Experimental results

Task: give the experimental result for RuGe (P213, FeSi type).
Answer: unit cell a = 4.846 Å

Q: What unit cell has been measured for CuGa0.75In0.25S0.5Se1.5 (F-43m, film, sphalerite, cubic sphalerite subcell, spray pyrolysis)?
A: a = 5.7 Å.

Q: What unit cell has been measured for Pb9As4S15 (R3m, gratonite)?
A: a = 17.701 Å, c = 7.792 Å.

Q: What unit cell has been measured for Tl2Ba2CaCu2O8?
A: a = 3.862 Å.

Q: What unit cell has been measured for ZnAl2S4 (P63mc, β', 298 K)?
A: a = 3.764 Å, c = 6.142 Å.

Task: give the experimental result for Pb4Cu4Cl8(OH)8(H2O) (I4/mmm, cumengeite, 298 K).
Answer: unit cell a = 15.2 Å

Task: give the experimental result for Hg3Se2Br2 (orthorhombic).
Answer: unit cell b = 9.424 Å

Task: give the experimental result for MgBr2(H2O)6 (monoclinic).
Answer: unit cell a = 10.286 Å, b = 7.331 Å, c = 6.211 Å